Experimental results

NaCa2Si3O8(OH) (at 589 nm, pectolite, gamma minus alpha) | measured | birefringence 0.035
KMg3(Si3AlO10)(OH)2 (phlogopite) | measured | birefringence 0.03
Rb3Ba3Li2Al4B6O20F (at 1064 nm) | measured | birefringence 0.057
CaMg(CO3)2 (at 589 nm, dolomite, maximum birefringence) | measured | birefringence 0.179
Pb5(PO4)3Cl (at 589 nm, pyromorphite) | measured | birefringence 0.012
CuS (P63/mmc, at 589 nm, covellite) | measured | birefringence 0.15
SiO2 (quartz, amethyst variety) | measured | birefringence 0.009
KAlSi3O8 (P-1, microcline, natural gem) | measured | birefringence 0.008